Reported measurements

composition, source, Curie-Weiss temperature [K]
"ErAg2In (Fm-3m, L2_1 (Heusler))", measured, -9.5
"Fe2O3 (α, rhombohedral)", measured, -2000
"La0.7Y0.3TiO3 (Pnma, fit with temperature-independent term)", measured, -13
MnO (rhombohedral), measured, -610